Experimental results

- SiC (P63mc, 6H, 300 K): density (lab-measured) 3210 kg/m³
- Pt0.848Ir0.152 (annealed, composition converted from wt%, 273.15 K): density (lab-measured) 21600 kg/m³
- HgI2: density (lab-measured) 6270 kg/m³
- Mo (approximate): density (lab-measured) 10200 kg/m³
- NH3(H2O) (ammonia monohydrate I, from molecular volume): density (lab-measured) 960 kg/m³
- La (α, dhcp, 298.15 K): density (lab-measured) 6140 kg/m³
- H2O (P63/mmc, ice Ih, 113 K): density (lab-measured) 932 kg/m³
- Al23O27N5 (ceramic, γ-AlON, cubic spinel structure): density (lab-measured) 3670 kg/m³